In the laboratory, CdSiAs2 (I-42d, chalcopyrite, 300 K) shows a spin-orbit splitting of the valence band of 0.3 eV.

In the laboratory, RbI (77 K) shows a spin-orbit splitting of the valence band of 1.1 eV.